## Cu (polycrystal, unstressed, polarized parallel to later stress axis)
Experimental results
transverse speed of sound: 2243 m/s

## Al
Experimental results
transverse speed of sound: 3140 m/s

## Cu (Fm-3m, A1 (fcc))
Experimental results
transverse speed of sound: 2320 m/s

## Be (hexagonal, along c)
Experimental results
transverse speed of sound: 9380 m/s

## Be (isotropic, derived from tabulated elastic moduli)
Experimental results
transverse speed of sound: 8880 m/s

## Nb
Experimental results
transverse speed of sound: 2090 m/s

## BaSnO3 (ceramic, cubic, about 95% dense)
Experimental results
transverse speed of sound: 3814 m/s

## Zn4Si2O7(OH)2(H2O) (hemimorphite, single observed shear mode, near a-b plane; along = direction cosines, along [-0.954,-0.298,0.045], 298 K)
Experimental results
transverse speed of sound: 2575 m/s

## SiO2 (quartz, fast transverse wave, along a)
Experimental results
transverse speed of sound: 5100 m/s

## PbMoO4 (along c)
Experimental results
transverse speed of sound: 1990 m/s

## H2O (polycrystal, ice, natural Antarctic ice sheet, upper refracting layer, field measurement, 248.95 K)
Experimental results
transverse speed of sound: 1937 m/s

## O2 (polycrystal, β, 24.5 K)
Experimental results
transverse speed of sound: 605 m/s

## H2O (ice, 273 K)
Experimental results
transverse speed of sound: 2000 m/s

## Bi0.96Pb0.04CuSeO (polycrystal, sample density 8.68 g/cm3, 300 K)
Experimental results
transverse speed of sound: 1835 m/s

## SrHfO3 (ceramic, orthorhombic perovskite, 91% dense, 298 K)
Experimental results
transverse speed of sound: 3531 m/s

## Er (P63/mmc, hcp)
Experimental results
transverse speed of sound: 1810 m/s